Experimental results

composition	work of adhesion (measured) [J/m²]
Al2O3 (polycrystal, liquid metal, with Co)	0.619
Cr2O3 (liquid metal, with Fe, 1823 K)	1.4
TiO0.86 (liquid metal, no Ti added, with Cu, 1423 K)	1.651
TiC (ceramic, liquid Cu, after 180 min, literature surface tension, with Cu, 1403 K)	0.886
MgO ((100) face, liquid metal, from contact angle, with Pb, 873 K)	0.097
BN (F-43m, polycrystal, cubic, liquid metal, high pressure high temperature contact, from solidified droplets, with Cu)	0.127
Al2O3 (liquid metal, with Ag)	0.325
C (Fd-3m, diamond, liquid metal, with In, 773 K)	0.06
Al2O3 (liquid metal, with In)	0.245
Al2O3 (liquid metal containing dissolved oxygen, with Cu)	0.785
Mo2B5 (liquid metal, in argon, with Co)	3.46
Al2O3 (solid metal, with Au, 1273 K)	0.53